In the laboratory, Hf (P63/mmc, hcp, 293 K) shows a thermal conductivity of 0.21 W/(cm K). According to lab measurements, Al2O3 (R-3c, corundum, along c) has a thermal conductivity of 0.35 W/(cm K). In the laboratory, UO2 (Fm-3m, fluorite, 973 K) shows a thermal conductivity of 0.034 W/(cm K). In the laboratory, Bi2(SnO3)3 (ceramic, sample density 7.64 g/cm3, 357.8 K) shows a thermal conductivity of 0.0263 W/(cm K).